Values from experiment

formula	reflectance (measured) [%]
AgHgAsS3 (C2/c, at 400 nm, laffittite, R1, lower of two polarisations)	34.5